Reported measurements

Fe (approximate) by measurement -> work function 4.63 eV
K by measurement -> work function 2.18 eV
W ((012) face, bcc) by measurement -> work function 4.39 eV
Ni by measurement -> work function 5.09 eV
C (amorphous, film, emitter film, before oxygen radical treatment) by measurement -> work function 3.6 eV
Tl by measurement -> work function 3.8 eV
WO3 (film, n-type polycrystalline film surface, undamaged) by measurement -> work function 4.49 eV
FeO by measurement -> work function 3.85 eV
Os (polycrystal, linear extrapolation to 0 K from 1400-1650 K, sintered) by measurement -> work function 5.93 eV
Be (hcp) by measurement -> work function 5 eV
Mg by measurement -> work function 3.69 eV
Ta (Richardson plot value with fitted A) by measurement -> work function 4.17 eV
Yb2O3 (effective work function, Richardson constant 120, 1600 K) by measurement -> work function 3.3 eV
Cu (approximate value) by measurement -> work function 4.7 eV
La2O3 (effective thermionic work function at T, 1900 K) by measurement -> work function 3.25 eV
TiO2 (film, polycrystalline thin film) by measurement -> work function 5.4 eV